Values from experiment

[experimental] ZnS (film, average over film preparations): refractive index = 2.3
[experimental] BiAsO4 (at 589 nm, monoclinic, least principal value): refractive index = 2.1
[experimental] CaSi2Al2O8(H2O)4 (at 589 nm, gismondite, greatest principal value): refractive index = 1.5
[experimental] CaMg0.977Ti0.023Al0.046Si1.954O6 (at 589 nm, clinopyroxene, middle principal value): refractive index = 1.7
[experimental] Cd (P63/mmc, at 589 nm, hexagonal close-packed): refractive index = 1.1
[experimental] CsFe(SeO4)2(H2O)12 (at 670.8 nm, alum): refractive index = 1.5
[experimental] H2KAl(PO4)2(H2O)1 (at 589 nm, least principal value): refractive index = 1.5
[experimental] In0.44Sn0.03O0.53 (amorphous, film, at 730 nm, 200 nm film, UV-assisted PLD): refractive index = 1.9